Experimental results

By experiment, one obtains for Sm (R-3m, α, rhombohedral Sm type, 298 K) a standard entropy of 69.6 J/(mol K).

By experiment, one obtains for InCl3 (monoclinic, 298 K) a standard entropy of 142 J/(mol K).

By experiment, one obtains for Sr2Nb2O7 (298.15 K) a standard entropy of 232.37 J/(mol K).

Measurements on GaCl3 (298 K) yield a standard entropy of 135.2 J/(mol K).

By experiment, one obtains for Fe3O4 (298.15 K) a standard entropy of 146.4 J/(mol K).

By experiment, one obtains for NaClO3 (298 K) a standard entropy of 123.4 J/(mol K).

By experiment, one obtains for Na (298 K) a standard entropy of 51.29 J/(mol K).

Measurements on GeO (298 K) yield a standard entropy of 50 J/(mol K).

By experiment, one obtains for MgCO3 (298 K) a standard entropy of 65.82 J/(mol K).

By experiment, one obtains for InI (orthorhombic, 298 K) a standard entropy of 123.8 J/(mol K).

By experiment, one obtains for PbCO3 (cerussite, 298 K) a standard entropy of 130.9 J/(mol K).

Measurements on SrSO4 (celestite, 298.15 K) yield a standard entropy of 117 J/(mol K).

Measurements on Fe2O3 (R-3c, haematite, 298.15 K) yield a standard entropy of 87.4 J/(mol K).

By experiment, one obtains for K2O (298.15 K) a standard entropy of 98.52 J/(mol K).

Measurements on CrF2 (298 K) yield a standard entropy of 89.7 J/(mol K).

By experiment, one obtains for GeO2 (298 K) a standard entropy of 55 J/(mol K).

Measurements on BaF2 (298 K) yield a standard entropy of 96.4 J/(mol K).

By experiment, one obtains for CdTe (F-43m, 298.15 K) a standard entropy of 92.89 J/(mol K).

By experiment, one obtains for Re3Cl9 (hexagonal, 298 K) a standard entropy of 372 J/(mol K).

Measurements on S (β, monoclinic) yield a standard entropy of 32.6 J/(mol K).

Measurements on UO2F2 (trigonal, 298 K) yield a standard entropy of 140 J/(mol K).

Measurements on MnTiO3 (pyrophanite, 298.15 K) yield a standard entropy of 104.9 J/(mol K).

By experiment, one obtains for P (yellow phosphorus, 298 K) a standard entropy of 41.09 J/(mol K).